SrTi(PO4)2
Band gap: 3.6 eV

magnesium silicon phosphide
Band gap: 2.03 eV